Values from experiment

| composition | unit cell, measured |
|---|---|
| Li0.5Fe1.5CrO4 (spinel) | a = 8.292 Å |
| ZnTi2 (I4/mmm, C11_b (MoSi2 type)) | a = 3.036 Å, c = 10.678 Å |